Reported measurements

Researchers measured W (for Th) and found that its activation energy of diffusion is 5.4 eV.
Researchers measured Ar (solid, for Ar) and found that its activation energy of diffusion is 0.156 eV.
Researchers measured SiO2 (amorphous, fused silica, for He, 573 to 1307 K) and found that its activation energy of diffusion is 0.2868 eV.
Researchers measured Pb0.913In0.087 (for In) and found that its activation energy of diffusion is 0.9 eV.
When Cu (for Cu) is measured, the activation energy of diffusion is 2.01 eV.
Researchers measured Si (for Co, 1033 to 1373 K) and found that its activation energy of diffusion is 0.37 eV.
Researchers measured Si (intrinsic, neutral-vacancy term, for B) and found that its activation energy of diffusion is 3.46 eV.
When Cu (for H) is measured, the activation energy of diffusion is 0.387 eV.
Researchers measured Ti (Im-3m, β, for Ti, 1173 to 1853 K) and found that its activation energy of diffusion is 1.5828 eV.
Researchers measured Ag (monovacancy contribution, from monovacancy plus divacancy analysis, for Ag) and found that its activation energy of diffusion is 1.9 eV.
Researchers measured KBr (low-temperature extrinsic term of two-exponential fit, thermal annealing, for Na, 573 to 883 K) and found that its activation energy of diffusion is 0.51 eV.
When KI (for H2O, 453 to 873 K) is measured, the activation energy of diffusion is 0.56 eV.
Researchers measured Si (intrinsic conditions, for P) and found that its activation energy of diffusion is 3.69 eV.
When Zr (same parameters used for Zircaloy-2 and -4, for H, 473 to 973 K) is measured, the activation energy of diffusion is 0.46 eV.
Researchers measured ZrH1.98 (dihydride phase, near stoichiometric limit, for H) and found that its activation energy of diffusion is 1.1 eV.
Researchers measured Zn (P63/mmc, polycrystal, hcp, for Zn, 473 to 688 K) and found that its activation energy of diffusion is 0.98 eV.
When CdTe (chemical diffusion, after increase of Cd pressure, for Cd, 823 to 1073 K) is measured, the activation energy of diffusion is 1.15 eV.
Researchers measured Zr (β (bcc), self-diffusion, for Zr) and found that its activation energy of diffusion is 1.2 eV.
Researchers measured Si (boron below 1e19 cm-3, for B) and found that its activation energy of diffusion is 3.59 eV.
When Fe0.907O (Fm-3m, wüstite, NaCl type, constant composition, migration enthalpy only, for Fe) is measured, the activation energy of diffusion is 1.3 eV.
Researchers measured Ge (approximate, trap-assisted double-stream diffusion, for Co) and found that its activation energy of diffusion is 1 eV.
Researchers measured UO2 (approximate value, self-diffusion, for U) and found that its activation energy of diffusion is 4 eV.
When GaAs (F-43m, zincblende, excess arsenic pressure, for Mn) is measured, the activation energy of diffusion is 2.49 eV.
When NaCl (intrinsic range, not corrected for vacancy-pair contribution, for Na) is measured, the activation energy of diffusion is 1.97 eV.
Researchers measured Ag (for Pb) and found that its activation energy of diffusion is 1.65 eV.
When CsCl (vacancies plus vacancy pairs, for Cl, 633 to 733 K) is measured, the activation energy of diffusion is 1.29 eV.
When Ge (donor dopant, for As) is measured, the activation energy of diffusion is 2.4 eV.
When Si (for Na, 803 to 1073 K) is measured, the activation energy of diffusion is 0.72 eV.
Researchers measured CsCl (pure and Ba2+ doped, for Cl, 633 to 733 K) and found that its activation energy of diffusion is 1.29 eV.
When Au (for Au) is measured, the activation energy of diffusion is 1.76 eV.
When InAs (low concentration limit, for Cu) is measured, the activation energy of diffusion is 0.52 eV.
Researchers measured V (bcc, dilute solution, for C) and found that its activation energy of diffusion is 1.1838 eV.